## GaN (P63mc, film, wurtzite, A exciton, strained epilayer)
Lab-measured results
exciton binding energy: 20 meV